Bandgap
- Nb₃Sn₂: 0 eV
- BaGa₂SnSe₆: 1.95 eV
- La₃Ir₄Sn₁₃: 0 eV
- ZnSnAs₂: 0.7 eV